Experimental results

La (α) by measurement -> superconducting temperature 4.87 K
OsZr by measurement -> superconducting temperature 1.5 K
Nb2CS2 (MXene, S-terminated MXene) by measurement -> superconducting temperature 6.4 K
HgBa2Ca2Cu3O8 (with excess oxygen) by measurement -> superconducting temperature 135 K
Tl2(Ba0.8Sr0.2)2Ca2Cu3O10 (I4/mmm, ceramic, Tl-2223, zero resistivity; nominal formula, Tl content 1.76) by measurement -> superconducting temperature 119 K
Nb3Bi by measurement -> superconducting temperature 2.25 K
Nb (resistance ratio 500, quenched from 1000 C) by measurement -> superconducting temperature 9.46 K
Ag7O8(BF4) (clathrate) by measurement -> superconducting temperature 0.15 K
Bi2Sr2CaCu2O8.16 by measurement -> superconducting temperature 91 K
La1.4Sr0.6Ca0.6Y0.4Cu2O6 (I4/mmm, ceramic, 326 structure, tetragonal, zero resistance, nominal composition, O2-HIP annealed) by measurement -> superconducting temperature 23 K
Mo4Ru2Te8 (hR15) by measurement -> superconducting temperature 1.7 K
HgBa2Ca2Cu3O8 (Hg-1223, highest reported) by measurement -> superconducting temperature 135 K
Sr2YRu0.9Cu0.1O6 (ceramic, double perovskite, resistive onset) by measurement -> superconducting temperature 60 K
Al5Nb24Ti40V5Zr26 (bcc) by measurement -> superconducting temperature 5.5 K
HgBa2Ca2Cu3O8 (approximate value) by measurement -> superconducting temperature 130 K
Nb3Sn (Pm-3n, film, A15, onset, 350 nm bronze-route layer reacted at 700 C, Sn gradient, 0.6-0.9 at.% Cu) by measurement -> superconducting temperature 17.5 K
Nd1.855Ce0.145CuO4 (film, completion of transition, (001) film on SrTiO3, optimally annealed) by measurement -> superconducting temperature 10.7 K
HgBa2CuO4 by measurement -> superconducting temperature 94 K
Ta3Ge (Pm-3n, film, A-15, approximate composition) by measurement -> superconducting temperature 8 K
YBa2Cu3O7 (Y-123, oxygen-deficient, O7-delta) by measurement -> superconducting temperature 92 K
Ca10(Pt4As8)(Fe2As2)5 by measurement -> superconducting temperature 38 K
Bi3Rh (orthorhombic, like NiB3) by measurement -> superconducting temperature 3.2 K
Nb3Rh (Pm-3n, A15) by measurement -> superconducting temperature 2.797 K
B2OsY (LuRuB2 type (oP16)) by measurement -> superconducting temperature 2.22 K